Reported measurements

[lab-measured] MoTe2 (Td, exfoliated trilayer): superconducting temperature = 0.5 K
[lab-measured] YBa2Cu3O7 (film, zero resistance): superconducting temperature = 90.5 K
[lab-measured] HgBa2CaCu2O6.26: superconducting temperature = 123 K
[lab-measured] YBa2Cu3O7 (film, O7-delta, delta unstated; pulsed-laser deposited on LaAlO3; approximate): superconducting temperature = 91 K
[lab-measured] Y0.6Lu0.4Ba2Cu3O7 (ceramic, diamagnetic onset; oxygen content 7-delta): superconducting temperature = 91.2 K
[lab-measured] URu2Si2 (high-quality crystal, current along a): superconducting temperature = 1.43 K
[lab-measured] Nb0.7Zr0.3 (30 mass% Zr): superconducting temperature = 10.8 K
[lab-measured] Mo78Ir22 (Pm-3n, A15): superconducting temperature = 8.5 K
[lab-measured] Ba2Ca3Cu4O10 (0234, highest reported, ideal formula): superconducting temperature = 105 K
[lab-measured] Tl2Ba2CuO6 (optimally doped with excess oxygen): superconducting temperature = 73 K
[lab-measured] Al5Nb24Ti35V5Zr31 (bcc): superconducting temperature = 5.45 K
[lab-measured] (Pb0.675Cu0.325)Sr2(Y0.65Ca0.35)Cu2O7 (ceramic, 1212, onset, quenched from 800 C, oxygen content nominal): superconducting temperature = 45 K
[lab-measured] B2OsY (Pnma, oP16 (B2LuRu type)): superconducting temperature = 2.22 K
[lab-measured] Nb3Ge (Pm-3n, A15, stoichiometric, approximate value): superconducting temperature = 23 K
[lab-measured] LaFe0.96Ni0.04AsO (1111-type): superconducting temperature = 6 K
[lab-measured] LiTi2O4 (Fd-3m, spinel): superconducting temperature = 14 K
[lab-measured] Sn4As3 (defect NaCl structure): superconducting temperature = 1.2 K
[lab-measured] TlFe1.70Se2 (transition midpoint, superconducting volume fraction below 1%): superconducting temperature = 22.4 K
[lab-measured] C3K (metastable phase from high-pressure synthesis): superconducting temperature = 3 K
[lab-measured] Nb3Ge (Pm-3n, A15, highest reported value): superconducting temperature = 23.5 K
[lab-measured] DyBa2Cu3O7 (Pmmm, polycrystal, orthorhombic, transition width 3.1 K): superconducting temperature = 89.5 K
[lab-measured] YBa2Cu3O7 (film, orthorhombic perovskite, zero resistance; oxygen-deficient O7-x, x not stated; sputtered on Si at 650 C): superconducting temperature = 76 K
[lab-measured] Rb3C60 (fcc): superconducting temperature = 28 K
[lab-measured] Pb (natural isotopic composition): superconducting temperature = 7.193 K
[lab-measured] ErBa2Cu3O7.02 (Pmmm, orthorhombic): superconducting temperature = 90 K
[lab-measured] Zn: superconducting temperature = 0.89 K
[lab-measured] YBa2Cu3O7 (film, in situ film on MgO, sintered at 720 C): superconducting temperature = 87 K
[lab-measured] Ti0.65Nb0.35 (approximate composition, about 35 at.% Nb): superconducting temperature = 7.9 K
[lab-measured] Ni3CuN: superconducting temperature = 3.15 K
[lab-measured] NbTe2 (monoclinic): superconducting temperature = 0.7 K
[lab-measured] Tl2Ba2CaCu2O8 (film, 2212, RF sputtered on LaAlO3): superconducting temperature = 100 K
[lab-measured] La1.8Sr0.2Cu0.99Cr0.01O4 (onset, nominal oxygen content): superconducting temperature = 23 K